For IrCr₃, the band gap is zero. CuCr₂Se₄ has a band gap of 0 eV. It is a metal.